Experimental results

Ba3Cu2O4Cl2 (Pmma, Cu1 site, for Cu-O, 127 K) was studied experimentally, and its bond length equals 1.984 Å.
Sr2Fe0.9V0.1MoO6 (I4/m, powder, double perovskite, shortest Sr-O(2), 4 bonds, for Sr-O, 300 K) was studied experimentally, and its bond length equals 2.708 Å.